{"formula": "Cu (average over 200-500 C, 473 to 773 K)", "source": "experimental", "thermal conductivity [W/(m K)]": 376.86}
{"formula": "Mg (hcp, 293 K)", "source": "experimental", "thermal conductivity [W/(m K)]": 171}
{"formula": "TaC (3003 K)", "source": "experimental", "thermal conductivity [W/(m K)]": 36}
{"formula": "Ge (Fd-3m, diamond cubic, 293 K)", "source": "experimental", "thermal conductivity [W/(m K)]": 58.3}
{"formula": "Nb (bcc, 773 K)", "source": "experimental", "thermal conductivity [W/(m K)]": 63.2}
{"formula": "Al2O3 (ceramic, 99.9% purity)", "source": "experimental", "thermal conductivity [W/(m K)]": 38}
{"formula": "LaPO4 (P21/c, monazite, 973 K)", "source": "experimental", "thermal conductivity [W/(m K)]": 1.8}
{"formula": "Sc2O3 (Ia-3, bixbyite, undoped, 298 K)", "source": "experimental", "thermal conductivity [W/(m K)]": 15.5}
{"formula": "Zn0.97Ni0.03O (polycrystal, 300 K)", "source": "experimental", "thermal conductivity [W/(m K)]": 17}
{"formula": "C (graphite, oriented graphite, low-conductivity direction, along c)", "source": "experimental", "thermal conductivity [W/(m K)]": 11}
{"formula": "YAlO3 (orthorhombic distorted perovskite)", "source": "experimental", "thermal conductivity [W/(m K)]": 12.56}
{"formula": "Cu0.676Zn0.324", "source": "experimental", "thermal conductivity [W/(m K)]": 108}